formula	elastic constant C44 (experimental) [GPa]
Zn (295 K)	38.79
Ni2MnGa (Fm-3m, L2_1 austenite, near-stoichiometric, 300 K)	102
FeS2 (pyrite, 298 K)	105.5
U (α, 298 K)	124.44
SnTe (298 K)	9.69
Ta (adiabatic, 298 K)	81.8
Zn (hexagonal, 298 K)	39.6
Fe (α)	116.6
Hg5In2Te8 (F-43m, 77 K)	20.8
Mg1.8Fe0.2SiO4 (Fd-3m, ringwoodite, hydrous, about 1 wt% H2O, 298 K)	112
NbN (film, cubic, epitaxial (001) film on MgO)	125
Ti0.47V0.53 (Im-3m, bcc, 300 K)	41.3